Reported measurements

| compound | standard entropy [J/(mol K)], lab-measured |
|---|---|
| Sr(ClO4)2 | 247.7 |
| ThS2 (298 K) | 96.2 |
| Cs2SO4 (orthorhombic) | 212 |
| MgSO4(H2O)6 (hexahydrite, 298.15 K) | 348.2 |
| PbTe (298 K) | 110.5 |
| NiCl2 (298 K) | 97 |
| MgMoO4 (C2/m, 298 K) | 118.8 |
| NaCl (298 K) | 71.97 |
| Al2O3(H2O) (diaspore, 298 K) | 70.54 |
| Ru (hcp, 298 K) | 28.5 |
| SrSO4 (celestite, 298 K) | 121.8 |
| ThOCl2 (298 K) | 123.4 |
| MgSO4(H2O) | 126.36 |
| ZrO2 (298 K) | 50.4 |
| Ti (α, 298 K) | 30.5 |
| ZrSiO4 (298 K) | 84.9 |
| BaSiO3 (orthorhombic) | 110 |
| Hg2Br2 (298 K) | 212.9 |
| KOH (298 K) | 81.2 |
| MgSO4(H2O)6 (298 K) | 352 |
| Mg2Pb (cubic, 298 K) | 119.2 |
| Be3N2 (α, 298.15 K) | 34.129 |
| HgI2 (coccinite, 298.15 K) | 180 |
| Rb (Im-3m, bcc, 298.15 K) | 76.78 |
| Ti (P63/mmc, α (hcp, A3), 298.15 K) | 30.759 |
| MgB12 (298 K) | 89.5 |
| NH4H2AsO4 (298.15 K) | 172 |
| AlNi (β, 298 K) | 54.1 |
| PbO (P4/nmm, litharge, 298 K) | 67 |
| SnSO4 (rhomb, 298 K) | 138.6 |
| CrI3 (hexagonal, 298 K) | 199.6 |
| Y2O3 (298 K) | 99.08 |